[measured] V6O11 (metallic phase above the metal-semiconductor transition, rounded characteristic value): Seebeck coefficient = -10 μV/K
[measured] Ge (2e+15 carriers per cm³, p-type, 300 K): Seebeck coefficient = 625 μV/K
[measured] Ni2Si: Seebeck coefficient = 8 μV/K
[measured] ThB6: Seebeck coefficient = -0.6 μV/K